Laboratory data

CsHSO4 (tetragonal superprotonic, for H) by measurement -> activation energy of diffusion 100 meV